## Au0.835Cu0.165
Measured results
density: 17.93 g/cm³

## Fe(SO4)(OH)(H2O)5 (R-3, fibroferrite, X-ray density)
Measured results
density: 1.996 g/cm³

## Ca2RhH5 (Fm-3m, fluorite-type metal lattice)
Measured results
density: 3.4 g/cm³

## Al2(AsO4)(OH)3(H2O)3 (bulachite, measured specific gravity)
Measured results
density: 2.6 g/cm³

## SiC (α (hexagonal, synthetic moissanite))
Measured results
density: 3.22 g/cm³

## InN (298 K)
Measured results
density: 6.81 g/cm³

## CaPb(OH)6 (Pn-3, powder, cubic, ReO3 derivative, measured density, not X-ray)
Measured results
density: 4.16 g/cm³

## Zr0.92Y0.16O2.08 (Fm-3m, fluorite)
Measured results
density: 5.99 g/cm³

## Co (initial density of shock-test sample)
Measured results
density: 8.82 g/cm³

## As (amorphous, β)
Measured results
density: 4.7 g/cm³

## V2O3 (specific gravity)
Measured results
density: 4.84 g/cm³

## CuBGeSe4 (tetragonal, calculated from lattice parameters)
Measured results
density: 4.48 g/cm³